Values from experiment

Nd2Ba4Cu7O15 (247, O15-delta) | measured | unit cell a = 3.894 Å, b = 3.901 Å, c = 50.79 Å
Li2HgGeSe4 (orthorhombic) | measured | unit cell a = 14.15 Å, b = 8.261 Å, c = 6.692 Å
MoNi4 (β, tetragonal) | measured | unit cell a = 5.683 Å, c = 3.592 Å
Co3Ta (P63/mmc, C36) | measured | unit cell a = 4.728 Å, c = 15.45 Å
As2S3 (monoclinic) | measured | unit cell a = 11.46 Å, b = 9.56 Å
BaGeOS2 (orthorhombic) | measured | unit cell a = 4.844 Å
VS4 (patronite) | measured | unit cell a = 6.78 Å, b = 10.42 Å, c = 12.11 Å
CaAl2Si2O8 (anorthite, triclinic) | measured | unit cell a = 8.177 Å, b = 12.877 Å, c = 14.169 Å
Fe1.6Ti0.4O3 (ilmenite-hematite solid solution, hexagonal cell) | measured | unit cell a = 5.05 Å, c = 13.85 Å
BaEr0.5Nb0.5O3 (perovskite, cubic or pseudocubic cell) | measured | unit cell a = 4.208 Å
TbFe6Sn6 (P6/mmm, YCo6Ge6 type) | measured | unit cell a = 5.397 Å, c = 4.477 Å
TmB66 (cubic) | measured | unit cell a = 23.433 Å
BaI2 (PbCl2 type) | measured | unit cell b = 8.862 Å, c = 5.268 Å
ZnCr2S4 (Fd-3m, spinel) | measured | unit cell a = 9.98 Å
HgTe (F-43m, zincblende) | measured | unit cell a = 6.434 Å
(NH4)4H2P4O13 | measured | unit cell a = 13.359 Å, b = 13.244 Å, c = 8.214 Å
Ti3Sn (P63/mmc, D0_19) | measured | unit cell a = 5.92 Å, c = 4.76 Å
Na2Ca3B5O8(OH)2(SO4)2Cl (heidornite) | measured | unit cell a = 10.21 Å, b = 7.84 Å, c = 18.79 Å
PbAl3(AsO4)2(OH)5(H2O) (philipsbornite) | measured | unit cell a = 7.11 Å, c = 17.05 Å
Bi1.7Pb0.3Sr2Ca2Cu3O10 (powder, 2223, nominal composition, oxygen content not determined) | measured | unit cell a = 5.4 Å, b = 5.401 Å, c = 37.101 Å
MgZn2 (β'2, hexagonal, disc precipitate in Mg-Zn alloy) | measured | unit cell a = 5.2 Å, c = 8.48 Å
LiFe0.5Ti0.5O2 (LiFeO2 type (NaCl superstructure or random)) | measured | unit cell a = 4.137 Å
Fe3O4 (Fd-3m, magnetite (spinel)) | measured | unit cell a = 8.397 Å
PaAs2 (P4/nmm) | measured | unit cell a = 3.978 Å, c = 8.154 Å
Tm (P63/mmc, hcp, 293 K) | measured | unit cell a = 3.53 Å, c = 5.575 Å
CaMg(CO3)2 (R-3, dolomite, natural crystal, Mg site 1% Ca) | measured | unit cell a = 4.807 Å, c = 16.003 Å
Mn(OH)2 (P-3m1, C6 (CdI2 type)) | measured | unit cell a = 3.32 Å
BaSO4 (barite) | measured | unit cell a = 7.154 Å, b = 8.879 Å, c = 5.454 Å
Al2O3 (χ, hexagonal) | measured | unit cell a = 5.56 Å
Pr (Im-3m, β (bcc), 1071 to 1208 K) | measured | unit cell a = 4.13 Å
CuPb4(SO4)O2(OH)4(H2O) (elyite) | measured | unit cell c = 14.656 Å
HgI2 (γ) | measured | unit cell a = 4.22 Å, c = 23.7 Å